- Gd2Al: density (measured) 7.116 g/cm³
- GdC2 (I4/mmm, CaC2 type): density (measured) 6.939 g/cm³